composition	cohesive energy (measured) [kJ/mol]
Tc (enthalpy of atomisation at 298 K, not 0 K, 298 K)	678